Laboratory data

- CaI2 (298 K): standard entropy (experimental) 140 J/(mol K)
- Cd3As2 (298 K): standard entropy (experimental) 207.2 J/(mol K)
- RbF: standard entropy (experimental) 82.1 J/(mol K)
- ReO3 (298 K): standard entropy (experimental) 69.25 J/(mol K)
- FeS (troilite, 298.15 K): standard entropy (experimental) 60.321 J/(mol K)
- K (bcc, 298 K): standard entropy (experimental) 64.2 J/(mol K)
- TeCl4 (298 K): standard entropy (experimental) 200.9 J/(mol K)
- Ti (hexagonal): standard entropy (experimental) 31 J/(mol K)
- SrS (298 K): standard entropy (experimental) 69.1 J/(mol K)
- PbTe (298 K): standard entropy (experimental) 110.1 J/(mol K)
- BaI2(H2O)2 (orthorhombic): standard entropy (experimental) 247 J/(mol K)
- AgTlS (298 K): standard entropy (experimental) 133.3 J/(mol K)
- MnO2 (pyrolusite, β): standard entropy (experimental) 53.05 J/(mol K)
- KF(H2O)2 (298 K): standard entropy (experimental) 150.62 J/(mol K)
- CaMgSiO4 (monticellite, 298.15 K): standard entropy (experimental) 110.46 J/(mol K)
- SiP (298 K): standard entropy (experimental) 32.7 J/(mol K)
- TaCl5 (298 K): standard entropy (experimental) 222 J/(mol K)
- UO2(NO3)2(H2O)3 (298.15 K): standard entropy (experimental) 362.1 J/(mol K)
- BeCl2 (α): standard entropy (experimental) 82.86 J/(mol K)
- NaTe3 (298 K): standard entropy (experimental) 145.3 J/(mol K)
- P (red, 298.15 K): standard entropy (experimental) 22.8 J/(mol K)
- V (298 K): standard entropy (experimental) 28.94 J/(mol K)
- Al(OH)3 (gibbsite, 298 K): standard entropy (experimental) 68.45 J/(mol K)
- PbO (red, 298.15 K): standard entropy (experimental) 67.81 J/(mol K)
- Ca12Al14O33 (298 K): standard entropy (experimental) 1046.8 J/(mol K)
- TaCl5 (monoclinic, 298 K): standard entropy (experimental) 221.8 J/(mol K)
- TiCl3 (trigonal): standard entropy (experimental) 140 J/(mol K)
- Fe0.947O (wustite, 298.15 K): standard entropy (experimental) 57.59 J/(mol K)
- Pb3O4 (minium, 298.15 K): standard entropy (experimental) 212 J/(mol K)
- BaMoO4 (298 K): standard entropy (experimental) 144.3 J/(mol K)
- As2O3 (Fd-3m, arsenolite, 298 K): standard entropy (experimental) 107.41 J/(mol K)
- B (β-rhombohedral, 298 K): standard entropy (experimental) 5.9 J/(mol K)